Values from experiment

[measured] ZnSe (highest experimental value, Hall, 300 K): electron mobility = 600 cm²/(V s)
[measured] ZnO (film, 3.2e+15 carriers per cm³, undoped n-type, polycrystalline sol-gel film, as-deposited, Hall): electron mobility = 20.77 cm²/(V s)
[measured] Ga0.47In0.53As (film, undoped n-type, lattice-matched to InP, 298 K): electron mobility = 11000 cm²/(V s)
[measured] SnO2 (approximate value, 298 K): electron mobility = 160 cm²/(V s)
[measured] ZrB2 (3.5e+21 carriers per cm³): electron mobility = 138 cm²/(V s)
[measured] GaN (film, 9e+16 carriers per cm³, undoped n-type, as-grown by MOCVD on sapphire, Hall, 298 K): electron mobility = 96 cm²/(V s)
[measured] GaSb (pure material, 300 K): electron mobility = 5000 cm²/(V s)
[measured] GaAs (4.8e+16 carriers per cm³, n-type, neutron transmutation doped, annealed at 800 C, Hall, 300 K): electron mobility = 3710 cm²/(V s)